In the laboratory, Al0.37Ga0.63As (at direct-indirect crossover, approximate) shows a band gap of 1.96 eV.
In the laboratory, ZnSe0.5Te0.5 shows a band gap of 2.3 eV.
According to lab measurements, Bi12SiO20 (I23, photocurrent excitation, 300 K) has a band gap of 3.25 eV.
In the laboratory, GaAs (F-43m, sphalerite, direct, extrapolated to 0 K, optical, 0 K) shows a band gap of 1.52 eV.
In the laboratory, CdTe (direct, Gamma6-Gamma8 at k=0) shows a band gap of 1.6 eV.
According to lab measurements, Al0.3Ga0.2In0.5P (film, approximate value, photoluminescence) has a band gap of 2.3 eV.
According to lab measurements, Ag2S (low-temperature monoclinic, 298 K) has a band gap of 1.0 eV.
In the laboratory, Pb0.96Mn0.04Se (Fm-3m, NaCl type, direct, approximate, optical absorption, 300 K) shows a band gap of 0.4 eV.
According to lab measurements, CdSe (P63mc, wurtzite, conduction minimum at Gamma) has a band gap of 1.73 eV.
According to lab measurements, GaAs (direct, 300 K) has a band gap of 1.38 eV.
According to lab measurements, Cs2O (n-type, approximate) has a band gap of 2.1 eV.
According to lab measurements, CuGaSe2 (chalcopyrite, direct, approximate) has a band gap of 1.7 eV.
In the laboratory, Cu2SrSiS4 (trigonal) shows a band gap of 3.04 eV.
According to lab measurements, InAs (cubic, direct, fit extrapolated to 0 K, 0 K) has a band gap of 0.41 eV.
In the laboratory, AlP (cubic, indirect, 300 K) shows a band gap of 2.45 eV.
In the laboratory, GaP (F-43m, zincblende, indirect, X minimum, 4 K) shows a band gap of 2.34 eV.
According to lab measurements, GaN (P63mc, wurtzite, direct, approximate, polarisation average, 298 K) has a band gap of 3.4 eV.
In the laboratory, ZnS (F-43m, sphalerite, 0 K) shows a band gap of 3.7 eV.
According to lab measurements, GaSb (low temperature) has a band gap of 0.81 eV.
In the laboratory, CdS (film, direct, n-type) shows a band gap of 2.4 eV.
According to lab measurements, Nb3Se5Cl7 (P21/m, monoclinic, 300 K) has a band gap of 1.49 eV.
In the laboratory, TiO2 (n-type) shows a band gap of 3.2 eV.
In the laboratory, Ga0.84In0.16As0.68P0.32 (lattice-matched to GaAs) shows a band gap of 1.55 eV.
According to lab measurements, Rb3Sb (Fm-3m, β) has a band gap of 1.0 eV.